- Te3Cl2 (P21/c, observed density): density (measured) 4.9 g/cm³
- K (bcc, 293 K): density (measured) 0.856 g/cm³
- SrAl3(PO4)(SO4)(OH)6 (svanbergite): density (measured) 3.2 g/cm³
- HBO2 (γ, cubic): density (measured) 2.487 g/cm³
- TeBr2: density (measured) 5.24 g/cm³
- LuCl3 (C2/m): density (measured) 4 g/cm³
- Al2O3 (R-3c, corundum, from specific gravity of mineral): density (measured) 4 g/cm³
- AlPO4: density (measured) 2.57 g/cm³
- PtAl2: density (measured) 7.963 g/cm³
- MgSiO3 (enstatite (orthorhombic pyroxene), 298 K): density (measured) 3.198 g/cm³
- UMo5O12(OH)10 (mourite, calculated from X-ray cell): density (measured) 4.22 g/cm³
- NiAs (P63/mmc, niccolite, specific gravity): density (measured) 7.784 g/cm³
- Ba6Yb2Al4O15 (theoretical full density): density (measured) 5.84 g/cm³
- Mn7(AsO4)2(OH)8 (P21/c, allactite, calculated from X-ray cell, natural crystal with minor Ca, Mg, Zn): density (measured) 3.856 g/cm³
- Al2Te3 (P63mc, hexagonal): density (measured) 4.5 g/cm³
- CaSiO3 (wollastonite, triclinic, approximate, natural mineral): density (measured) 2.91 g/cm³
- Zr: density (measured) 6.41 g/cm³
- FeB: density (measured) 6.71 g/cm³
- Ho (hcp (α), 293 K): density (measured) 8.8 g/cm³
- CaMgSi2O6 (diopside, monoclinic): density (measured) 3.3 g/cm³
- PbFe2(AsO4)2(OH)2 (Cccm, carminite): density (measured) 5.46 g/cm³
- MnWO4 (P2/c, powder, NiWO4 type, X-ray density, 298 K): density (measured) 7.234 g/cm³
- FeCl2 (298 K): density (measured) 3.162 g/cm³
- HBO2: density (measured) 2.486 g/cm³